[experimental] Co (K1, 298 K): magnetic anisotropy constant = 0.43 MJ/m³
[experimental] MgFe2O4 (Fd-3m, spinel): magnetic anisotropy constant = -0.004 MJ/m³